Experimental results

CaCN2 | lab-measured | melting point 1340 °C
CaSi (orthorhombic) | lab-measured | melting point 1320 °C
CuInPbSe2 (tetragonal, incongruent) | lab-measured | melting point 650 °C
Na4V2O7 | lab-measured | melting point 641 °C
Pt0.823Ru0.177 (solidus) | lab-measured | melting point 1830 °C
Mg2Si | lab-measured | melting point 1100 °C
I (orthorhombic) | lab-measured | melting point 113 °C
Na2TiSi4O11 (narsarsukite) | lab-measured | melting point 929 °C
AgBr | lab-measured | melting point 434 °C
KTiCl3 | lab-measured | melting point 747 °C
LiGa(PO3)4 (orthorhombic, incongruent) | lab-measured | melting point 655 °C
Ti (bcc) | lab-measured | melting point 1670 °C
K15Na9Al8F48 | lab-measured | melting point 952 °C
Tl | lab-measured | melting point 305 °C
ZrC (nonstoichiometric compound) | lab-measured | melting point 3500 °C
Ag (99.9% Ag) | lab-measured | melting point 960 °C
Cu(NO3)2(H2O)6 (incongruent, melts in its own crystal water forming trihydrate) | lab-measured | melting point 24 °C
Sb (approximate) | lab-measured | melting point 630 °C
NaCl (rock salt) | lab-measured | melting point 800 °C
Zr (bcc) | lab-measured | melting point 1840 °C
AgBr (cubic) | lab-measured | melting point 434 °C
Pa | lab-measured | melting point 1560 °C
Gd2O3 | lab-measured | melting point 2410 °C
NbSn2 (incongruent, peritectic) | lab-measured | melting point 850 °C